Reported measurements

- ZrI4 (sublimes at 428 C): melting point (experimental) 499 °C
- Co (99% Co): melting point (experimental) 1495 °C